BP (cubic, for B-P) by measurement -> bond length 2 Å
Sr3As4 (Fdd2, shortest, for Sr-As) by measurement -> bond length 3.1 Å
Ag (for Ag-Ag) by measurement -> bond length 2.9 Å
Rh (fcc, for Rh-Rh, 298 K) by measurement -> bond length 2.7 Å
Nd2CuO4 (within the CuO2 sheet, for Cu-O) by measurement -> bond length 2 Å
CoHg(SCN)4 (tetragonal, for Hg-S) by measurement -> bond length 2.5 Å
CuS (P63/mmc, covellite, within the S2 group, for S-S) by measurement -> bond length 2 Å
Ca3Si2O10H6 (afwillite, Si(1)-O(8), for Si-O) by measurement -> bond length 1.6 Å
MnGeO3 (Pbca, orthopyroxene (enstatite type), mean distance, for Ge-O) by measurement -> bond length 1.8 Å
Pt (fcc, for Pt-Pt) by measurement -> bond length 2.8 Å
LaH2 (Fm-3m, fluorite, for La-H) by measurement -> bond length 2.5 Å
Ca2P2O7 (P21/c, α, mean over first eight-coordinated metal site, for Ca-O, 298 K) by measurement -> bond length 2.5 Å
MgSiO3 (enstatite, mean of six, M2 site, for Mg-O) by measurement -> bond length 2.2 Å
NaHgCl3(H2O)2 (Pnma, orthorhombic, shorter of two short bonds, for Hg-Cl) by measurement -> bond length 2.4 Å
Si3N4 (for Si-N) by measurement -> bond length 1.8 Å
La2CuO4 (Cmce, distorted K2NiF4 type, for Cu-O) by measurement -> bond length 1.9 Å
Lu3Fe5O12 (Ia-3d, garnet, octahedral site, for Fe-O) by measurement -> bond length 2 Å
Mg(PO2Cl2)2(POCl3)2 (in PO2Cl2 group, one of two inequivalent bonds, for P-Cl) by measurement -> bond length 2 Å
GdFe2 (amorphous, for Gd-Gd) by measurement -> bond length 3.5 Å
ZrS3 (P21/m, ZrSe3 type, variant A, chalcogen-chalcogen pair, for S-S) by measurement -> bond length 2.1 Å
NbS2 (CdX2 type (layered), for Nb-S) by measurement -> bond length 2.5 Å
La2O3 (P-3m1, A-type, for La-O) by measurement -> bond length 2.4 Å
PdSe2 (Pbca, distorted pyrite-type orthorhombic, for Pd-Se) by measurement -> bond length 2.4 Å
SiO2 (low quartz, for Si-O, 298 K) by measurement -> bond length 1.6 Å
Ba2PbO4 (tetragonal, longer of two Pb-O distances, for Pb-O) by measurement -> bond length 2.1 Å
Co3O4 (Fd-3m, spinel, tetrahedral Co2+ site, for Co-O) by measurement -> bond length 1.9 Å
K3Cr(NO)(CN)5 (within nitrosyl ligand, for N-O) by measurement -> bond length 1.2 Å
BaMnF4 (Cmc21, orthorhombic, mean of 8 distances, for Ba-F, 298 K) by measurement -> bond length 2.7 Å
NaHSO4 (α, disordered-H tetrahedra, O with half acceptor function, for S-O) by measurement -> bond length 1.5 Å
Nb2O5 (P2/m, H, shortest Nb-O distance, Nb(6)-O(10), for Nb-O, 298 K) by measurement -> bond length 1.8 Å
ZrO2 (shortest of seven Zr-O distances, for Zr-O) by measurement -> bond length 2 Å
Li4GeO4 (low-temperature, average in GeO4 tetrahedra, for Ge-O) by measurement -> bond length 1.8 Å